CoPt3 (Pm-3m, L1_2 ordered, bulk, chemically ordered, for Co) by measurement -> ordered moment 1.6 μB
La2CuO4 (powder, orthorhombic distorted K2NiF4 type, sample with Neel temperature 220 K, for Cu, 10 K) by measurement -> ordered moment 0.48 μB
YBa2Cu3O6 (planar Cu(2) site, low temperature, for Cu) by measurement -> ordered moment 0.65 μB
MnPd3 (I4/mmm, powder, long-period Cu3Au-type superlattice, for Mn) by measurement -> ordered moment 4.1 μB
FeGe (P6/mmm, hexagonal B35 (CoSn type), component along c of double-cone structure, for Fe, along c, 4.2 K) by measurement -> ordered moment 1.7 μB
Er0.9Tb0.1 (c-axis component of cone, average per rare-earth atom, along c, 4.2 K) by measurement -> ordered moment 7.8 μB
CoCl2 (rhombohedral, for Co) by measurement -> ordered moment 3 μB
Fe2SiO4 (Pnma, Fe II site, for Fe, 4.2 K) by measurement -> ordered moment 4 μB
PrOFeAs (powder, approximate value, for Fe) by measurement -> ordered moment 0.5 μB
CrAs (Pnma, MnP type, double-helix order, for Cr) by measurement -> ordered moment 1.7 μB
CaFe2O4 (Pnma, for Fe, 4.2 K) by measurement -> ordered moment 4 μB
La2CuO4 (powder, orthorhombic, heat-treated 950 C, TN 290 K, for Cu) by measurement -> ordered moment 0.43 μB